Laboratory data

By experiment, one obtains for FeS a melting point of 1187 °C.
Measurements on KH yield a melting point of 619 °C.
By experiment, one obtains for TiC a melting point of 3160 °C.
By experiment, one obtains for Ca3Ti2O7 (incongruent) a melting point of 1770 °C.
By experiment, one obtains for MnO3F a melting point of -38 °C.
Measurements on CsV(SO4)2(H2O)12 (cubic) yield a melting point of 82 °C.
Measurements on BaCO3 (orthorhombic) yield a melting point of 1555 °C.
Measurements on SiO2 (β cristobalite) yield a melting point of 1713 °C.
Measurements on Li2Si2O5 (orthorhombic, incongruent) yield a melting point of 1030 °C.
By experiment, one obtains for K2CO3 a melting point of 901 °C.
By experiment, one obtains for NaBrO3 (P213, FeSi type) a melting point of 381 °C.
Measurements on PF3O (triple point) yield a melting point of -39.1 °C.
Measurements on ZnSiAs2 (or peritectic or liquidus temperature) yield a melting point of 1067 °C.
Measurements on KNO3 (niter) yield a melting point of 334 °C.
Measurements on LaBGeO5 (approximate) yield a melting point of 1200 °C.
By experiment, one obtains for Kr (solid) a melting point of -157.4 °C.
Measurements on SiO2 yield a melting point of 1725 °C.
Measurements on K3ScCl6 yield a melting point of 818 °C.
By experiment, one obtains for AgInTe2 (liquidus point) a melting point of 680.6 °C.
Measurements on TbI3 (R-3, FeCl3 type) yield a melting point of 955 °C.
By experiment, one obtains for MgWO4 (P2/c) a melting point of 1358 °C.
Measurements on Sb yield a melting point of 630.3 °C.
Measurements on Nb0.1Ta0.9 yield a melting point of 2850 °C.
Measurements on BCl3 yield a melting point of -107.8 °C.
Measurements on Zn0.03Cd0.97Se0.03Te0.97 (azeotropic minimum of solid solution) yield a melting point of 1070 °C.
Measurements on HgI2 (yellow, HgBr2 type) yield a melting point of 259 °C.
Measurements on FeAsS (arsenopyrite, incongruent) yield a melting point of 702 °C.
By experiment, one obtains for B2S3 a melting point of 563 °C.
Measurements on K0.66Sn4.82Bi11.18Se22 (congruent) yield a melting point of 680 °C.
Measurements on TmI2 (CaI2 type) yield a melting point of 756 °C.
By experiment, one obtains for Mn3P2 (incongruent (peritectic)) a melting point of 1090 °C.
By experiment, one obtains for Pd (cubic) a melting point of 1552 °C.